Measured properties

## Mo3Se4 (Mo3Se4 type, upper end of transition width, zero pressure)
Measured results
superconducting temperature: 6.3 K

## LuNi2B2C
Measured results
superconducting temperature: 15.7 K